Rb₂Ag₂GeSe₄ is a semiconductor whose band gap is 1.83 eV. Li₂In₂SiSe₆ is known to have a band gap of approximately 2.54 eV.